Experimental results

CrMn2O4 (tetragonal spinel, pseudocubic spinel cell, 298 K) by measurement -> unit cell a = 8.33 Å, c = 8.75 Å
Y2Ir2O7 (Fd-3m, polycrystal, pyrochlore, 298 K) by measurement -> unit cell a = 10.245 Å
(S5N5)(SeCl5) by measurement -> unit cell a = 11.252 Å, b = 12.075 Å, c = 9.987 Å
Tl2Ba2CaCu2O8 (I4/mmm, Tl-2212, tetragonal) by measurement -> unit cell a = 3.85 Å, c = 29.55 Å
Na2Si2O5 (α, high-temperature orthorhombic) by measurement -> unit cell a = 15.45 Å, b = 4.909 Å, c = 6.43 Å
Al4C3 (R-3m, D7_1) by measurement -> unit cell a = 3.329 Å, c = 24.933 Å
Al2(UO2)3(PO4)2(OH)6(H2O)10 (phuralumite, monoclinic) by measurement -> unit cell b = 20.918 Å
Ti2S3 (R-3m, 12-layer polytype) by measurement -> unit cell a = 3.42 Å
W5Ge3 (I4/mcm, Cr5B3 type, synthesised at high pressure) by measurement -> unit cell a = 6.25 Å, c = 11.72 Å
K3Tb(SO4)3 (powder, structure type 2, monoclinic) by measurement -> unit cell a = 9.267 Å, b = 14.79 Å, c = 9.02 Å
Sr2CdGe2OS6 (tetragonal) by measurement -> unit cell c = 6.208 Å
In (face-centred tetragonal, face-centred tetragonal cell, 293 K) by measurement -> unit cell a = 4.598 Å
U3O8 (orthorhombic) by measurement -> unit cell a = 6.703 Å, b = 11.94 Å, c = 4.14 Å
LiMgN (F-43m, MgAgAs type) by measurement -> unit cell a = 4.995 Å
ZnGd6Si2S14 (hexagonal) by measurement -> unit cell a = 9.849 Å, c = 5.611 Å
HoCu4Al (P6/mmm, CaCu5 type) by measurement -> unit cell a = 5.047 Å, c = 4.148 Å